CuCr₂Se₄ is a metal, with no bandgap.

The valence and conduction bands of Cu₂MnGeS₄ are separated by 2.21 eV.